GST225 has a band gap of 0.5 eV. Eg(ruthenium diantimonide (RuSb2)) = 0.3 eV. Cobalt sulfoantimonide (CoSbS) is a semiconductor whose band gap is around 0.69 eV. Ce3Pt3Sb4's band gap is approximately 0.08 eV. The valence and conduction bands of K2SbF2Cl3 are separated by approximately 4.01 eV. What is the band gap of lanthanum diantimonide? It has none, as it is a metal.